formula & method & grain-boundary energy [J/m²] \\
\hline
Cu (general grain boundary) & experiment & 0.646 \\